Values from experiment

When Ta2Be17 (1533 K) is measured, the Young's modulus is 179 GPa.
When Ba2DyAlO5 is measured, the Young's modulus is 117 GPa.
Researchers measured ZrB2 (ceramic, hot-pressed at 1900 C, 6 um grains, 298 K) and found that its Young's modulus is 489 GPa.
When Pt0.68Rh0.32 is measured, the Young's modulus is 193 GPa.
When SiO2 (amorphous, in tension) is measured, the Young's modulus is 72.4 GPa.
Researchers measured Si3N4 (whiskers, along fiber axis, 298 K) and found that its Young's modulus is 380 GPa.
When SiO2 (amorphous, fused silica, 150 K) is measured, the Young's modulus is 66 GPa.
When Sn (polycrystal, tetragonal) is measured, the Young's modulus is 54.329 GPa.
When Si3N4 (ceramic, commercial dense ceramic) is measured, the Young's modulus is 310 GPa.
Researchers measured CaB6 (Pm-3m, CaB6 type) and found that its Young's modulus is 451 GPa.
Researchers measured Ba8Zn7Ge39 (clathrate, 298 K) and found that its Young's modulus is 101 GPa.
Researchers measured PbNb2O6 (ceramic) and found that its Young's modulus is 40 GPa.
When Ta is measured, the Young's modulus is 200 GPa.
When Fe (Im-3m, bcc) is measured, the Young's modulus is 195 GPa.
When Er (polycrystal, 298 K) is measured, the Young's modulus is 73.1 GPa.
When Be (P63/mmc, hcp) is measured, the Young's modulus is 310 GPa.
When C (graphite, whisker, along whisker axis) is measured, the Young's modulus is 700 GPa.
Researchers measured Rh and found that its Young's modulus is 380 GPa.
When Au (293 K) is measured, the Young's modulus is 78 GPa.
When ZrO2 (ceramic) is measured, the Young's modulus is 247 GPa.
Researchers measured Be (fibre or wire, along its axis) and found that its Young's modulus is 303 GPa.
Researchers measured Cu (polycrystal, oxygen-free copper, 99.9%) and found that its Young's modulus is 117 GPa.
Researchers measured Ge (along [001], 300 K) and found that its Young's modulus is 102.9 GPa.
When CaF2 (Irtran 3, 298 K) is measured, the Young's modulus is 98.6 GPa.
When Ti (polycrystal, metal wire) is measured, the Young's modulus is 132 GPa.
When SiC (F-43m, film, 3C, 3 um epitaxial film on Si(100), 50 nm peak indentation depth, 298 K) is measured, the Young's modulus is 395 GPa.
When Mo (300 K) is measured, the Young's modulus is 321.8 GPa.
Researchers measured Fe (polycrystal, typical average value, 298 K) and found that its Young's modulus is 197 GPa.
Researchers measured Al2O3 (ceramic, 99.9% alumina, transparent grade) and found that its Young's modulus is 393 GPa.
Researchers measured ThO2 and found that its Young's modulus is 248 GPa.
When Ba (Im-3m, A2, 298 K) is measured, the Young's modulus is 12.8 GPa.
Researchers measured SiC (whisker, nominal value) and found that its Young's modulus is 483 GPa.